compound	density (experimental) [g/cm³]
CdS (cubic, 298 K)	4.83
Re2P	16.4
CaAl2Si2O8 (anorthite (low-pressure phase))	2.76
Ti0.8619Cr0.1381 (β (bcc))	4.834
BiAsO4 (P21/c, rooseveltite, monazite type, from X-ray cell)	7.21
FeS2	4.98
Gd3Ga5O12 (Ia-3d, cubic)	7.093
AgLa3SnSe7 (hexagonal, X-ray density)	6.29
Cu2GeS3 (tetragonal ZnS-type)	4.43
Nb2C (hexagonal, 298 K)	7.8
RbI (Fm-3m, NaCl type)	3.55
Cu(NO3)2(H2O)6 (rhombohedral, 298 K)	2.07
TiAl (P4/mmm, γ, L1_0)	3.837
AgBiTe2 (room-temperature phase, hexagonal, not thermodynamically stable, 298 K)	8.3
ScB2 (hexagonal, theoretical density from lattice)	3.67
KAlSi2O6 (leucite, typical of natural samples)	2.485